Task: give the experimental result for Ga2O3 (β, absorption edge, E parallel to b, polarised optical transmission, along b, 298 K).
Answer: optical gap 4.7 eV

Task: give the experimental result for InSb (F-43m, zincblende, 300 K).
Answer: optical gap 0.2 eV

Task: give the experimental result for AlAs (approximate value, 298 K).
Answer: optical gap 2.3 eV

Q: What optical gap has been measured for NaNbO3 (Pmc21, powder, orthorhombic, diffuse reflectance Tauc plot)?
A: 3.5 eV.

Q: What optical gap has been measured for NiO (film, sputtered at 15.3% O2, annealed in oxygen at 500 C, optical transmission)?
A: 3.8 eV.

Task: give the experimental result for In2O3 (film, 6.5e+20 carriers per cm³, Sn-doped (ITO), indirect, from alpha^1/2 plot, Burstein-Moss shifted, approximate, optical absorption).
Answer: optical gap 3.4 eV

Task: give the experimental result for BiSeBr (light polarised E parallel to c, along c).
Answer: optical gap 1.5 eV

Q: What optical gap has been measured for BiOCl (powder, 2.5% Dy-doped, crystallite size about 8 nm, UV-vis diffuse reflectance)?
A: 3.3 eV.

Task: give the experimental result for EuSe (absorption edge, optical absorption, 298 K).
Answer: optical gap 1.8 eV

Task: give the experimental result for ZnSe (film, direct, sputtered film 271 nm thick, Tauc plot, 298 K).
Answer: optical gap 2.6 eV

Q: What optical gap has been measured for Cu2O (film, approximate, optical absorption edge)?
A: 2.0 eV.

Task: give the experimental result for Ta2O5 (film, sputtered, Tauc-Lorentz fit, spectroscopic ellipsometry).
Answer: optical gap 4.2 eV